Laboratory data

RbMnF4 (TlAlF4-related) | measured | unit cell a = 7.773 Å, b = 7.814 Å
PrNi4BH0.2 (298 K) | measured | unit cell a = 5.083 Å, c = 6.96 Å
S4N4(AlCl4)2 | measured | unit cell a = 6.908 Å, b = 16.117 Å, c = 9.005 Å
La(OH)MoO4 (monoclinic, anhydrous) | measured | unit cell a = 5.39 Å, b = 12.78 Å, c = 6.9 Å